Laboratory data

By experiment, one obtains for Si (doubly negative vacancy V2-, 70 to 85 K) a vacancy migration energy of 0.18 eV.

Measurements on Ni yield a vacancy migration energy of 1.05 eV.

Measurements on Al (single vacancy) yield a vacancy migration energy of 0.62 eV.

By experiment, one obtains for BaF2 (Fm-3m, fluorite, anion vacancy, well below Tc, for F) a vacancy migration energy of 0.5 eV.

Measurements on NaCl (for Cl, 523 to 1063 K) yield a vacancy migration energy of 1.15 eV.

By experiment, one obtains for Zn (hcp) a vacancy migration energy of 0.44 eV.

Measurements on CsI (for Cs, 573 to 773 K) yield a vacancy migration energy of 0.67 eV.

By experiment, one obtains for Si (doubly positive vacancy, low-resistivity p-type) a vacancy migration energy of 0.33 eV.

By experiment, one obtains for MgO (anion vacancy, migration enthalpy, for O) a vacancy migration energy of 2.69 eV.

Measurements on KCl (cation vacancy, migration enthalpy, for K) yield a vacancy migration energy of 0.71 eV.

By experiment, one obtains for KCl (mobile anion vacancy (attributed to F+ centre), from colour-centre experiments below room temperature; transport measurements give about 1 eV, for Cl) a vacancy migration energy of 0.6 eV.

Measurements on Si (high temperature, under proton irradiation, for Si, 1053 to 1145 K) yield a vacancy migration energy of 1.8 eV.

By experiment, one obtains for V (Im-3m, bcc) a vacancy migration energy of 0.5 eV.

By experiment, one obtains for Ni (Fm-3m, fcc) a vacancy migration energy of 1.3 eV.

Measurements on KCl (free vacancy, enthalpy, for Cl) yield a vacancy migration energy of 0.85 eV.

Measurements on Au (single vacancy) yield a vacancy migration energy of 0.84 eV.

By experiment, one obtains for Si (neutral vacancy (presumed), high-resistivity p-type under reverse bias) a vacancy migration energy of 0.45 eV.

Measurements on CdS (doubly ionised S vacancy, from self-diffusion and Hall data, for S) yield a vacancy migration energy of 1.32 eV.

By experiment, one obtains for Si (float-zone, B-doped, derived from metal diffusion, for Si, 1148 to 1323 K) a vacancy migration energy of 1.66 eV.

By experiment, one obtains for KCl (Fm-3m, NaCl structure, for K) a vacancy migration energy of 0.73 eV.

By experiment, one obtains for Nb (Im-3m, bcc) a vacancy migration energy of 0.95 eV.

Measurements on CdTe (for Te) yield a vacancy migration energy of 0.2 eV.

By experiment, one obtains for AgCl (from crystals doped with divalent cations, for Ag) a vacancy migration energy of 0.2602 eV.

By experiment, one obtains for Si (neutral vacancy V0, 220 K) a vacancy migration energy of 0.45 eV.